When Tm2O3 (chemical diffusion, oxidation of substoichiometric oxide in air, for O) is measured, the activation energy of diffusion is 45.56 kcal/mol.
When Fe (polycrystal, γ, for V, 1393 to 1653 K) is measured, the activation energy of diffusion is 69.3 kcal/mol.
When NiAl2O4 (for Fe) is measured, the activation energy of diffusion is 82 kcal/mol.
Researchers measured KAlSi3O8 (sanidine, for Ar, 473 to 1273 K) and found that its activation energy of diffusion is 39.8 kcal/mol.
When W (for W) is measured, the activation energy of diffusion is 143 kcal/mol.
When Fe (Fm-3m, γ, fully dense, for P, 1553 to 1623 K) is measured, the activation energy of diffusion is 68.8 kcal/mol.
When Ti (polycrystal, β, high-energy term of two-exponential fit, for Cr, 1243 to 1923 K) is measured, the activation energy of diffusion is 65.5 kcal/mol.
Researchers measured Fe (Im-3m, polycrystal, α, for C, 773 to 1073 K) and found that its activation energy of diffusion is 24.6 kcal/mol.